Reported measurements

## SiO2 (amorphous, microwave substrate)
Measured results
static permittivity: 3.8

## Ba(Y0.5Ta0.5)O3 (ceramic, at 9.4 GHz)
Measured results
static permittivity: 30

## CsH3(SeO3)2 (at 100 kHz, along x1, 273 K)
Measured results
static permittivity: 80

## KAl3Si3O10(OH)2 (muscovite, clear ruby mica, 298 K)
Measured results
static permittivity: 7.3

## KCl (Fm-3m, NaCl structure, 298 K)
Measured results
static permittivity: 4.8

## LiF (Fm-3m, NaCl structure, at 1 MHz, 293 K)
Measured results
static permittivity: 8.9

## Mg5Nb4O15 (ceramic, at 8.3 GHz)
Measured results
static permittivity: 11

## PbNb2O6 (ceramic, poled ceramic, along poling axis, constant stress (free))
Measured results
static permittivity: 225

## Ba3CoTa2O9 (ceramic, perovskite, at 7 GHz)
Measured results
static permittivity: 25

## LiTaO3 (low frequency, unclamped, in the basal plane)
Measured results
static permittivity: 51

## Zr0.648Sn0.332TiO4 (ceramic, microwave frequency, La2O3 and NiO sintering additives)
Measured results
static permittivity: 37

## SiO2 (α-quartz, constant stress (free), along c, 293 K)
Measured results
static permittivity: 4.6

## LaAlO3 (Th-doped, up to 2%)
Measured results
static permittivity: 24

## Bi0.5Na0.5TiO3 (ceramic, perovskite)
Measured results
static permittivity: 300

## Si (cubic, 298 K)
Measured results
static permittivity: 12

## CdTe
Measured results
static permittivity: 11

## CdTe (F-43m, sphalerite, free (constant stress), 77 K)
Measured results
static permittivity: 9.7

## SrCl2 (Fm-3m, fluorite, C1, at 3.75 MHz)
Measured results
static permittivity: 9.2

## KCl (sylvite, 298 K)
Measured results
static permittivity: 4.9